Measured properties

FeCr1.6In0.4S4 (Fd-3m, spinel) by measurement -> Curie temperature 160 K
Fe5Si3 by measurement -> Curie temperature 376 K
(Bi0.9La0.1)2NiMnO6 (double perovskite, bulk, approximate) by measurement -> Curie temperature 140 K
CePdSb (hexagonal, approximate) by measurement -> Curie temperature 17 K
SrFe10Al2O19 (P63/mmc, M-type hexaferrite) by measurement -> Curie temperature 629 K
Y1.47Gd1.5Dy0.03Fe5O12 (polycrystal, garnet) by measurement -> Curie temperature 560 K
Pr0.6Nd0.4Al2 (in a field of 19 kOe) by measurement -> Curie temperature 55 K
LiCo0.5Mn1.5O4 (spinel) by measurement -> Curie temperature 50 K
Np3As4 (I-43d, Th3P4 type) by measurement -> Curie temperature 81 K
Ni50Mn27.5Ga22.5 by measurement -> Curie temperature 371 K
Ho (ferromagnetic to antiferromagnetic) by measurement -> Curie temperature 20 K
La0.425Pr0.425Ag0.15MnO3 (orthorhombic) by measurement -> Curie temperature 138 K